| Material | Band gap (eV) |
|---|---|
| SrCdSiS₄ | 3.61 |
| Sr₂ZnSn₂OS₆ | 3.52 |
| strontium titanium oxide | 3.2 |
| SrCu₂O₂ | 3.3 |